Measured properties

compound	thermal conductivity (experimental) [W/(m K)]
Gd (P63/mmc, hcp, 293 K)	8.79
BeO (ceramic, sintered substrate)	250
Pt (373 K)	72.8
Cu (298 K)	402.11
Cu3SbSe4 (polycrystal, spark plasma sintered, 100 nm grains, 550 K)	0.761
HfN (293 K)	18
CsBr (368 K)	0.789
Nb (Im-3m, bcc, 293 K)	54.4
C (Fd-3m, diamond, natural isotopic abundance, 298 K)	2000
Ti0.95Hf0.05NiSn (F-43m, half-Heusler, lattice part, as cast, electronic part subtracted by Wiedemann-Franz, 298 K)	5.2
UO2 (1273 K)	3.3
(Y0.2Nd0.2Sm0.2Eu0.2Yb0.2)4Al2O9 (ceramic, monoclinic, spark plasma sintered, 298 K)	1.5
UO2 (Fm-3m, fluorite, 1273 K)	3.51
TaZr2.75O8 (ceramic, 1073 K)	1.65
Mg2Al4Si5O18 (ceramic, cordierite, bulk density 2.3 g/cm3, 0-1% water absorption, 293 K)	3.22
KGd(WO4)2 (wolframite type, along b)	3.8
NaF (along [100], 80 K)	130
Cu (first specimen, 288 K)	416.1
Ta (Im-3m, bcc, 200 K)	56.1
H2O (ice, 178 K)	3.954
SiC (ceramic, hot pressed, 293 K)	130
C (polycrystal, graphite, corrected to zero porosity, 373 K)	178
LiSrGaF6 (Cr-doped laser crystal, along a, 298 K)	3.4
Ni (293 to 373 K)	91.7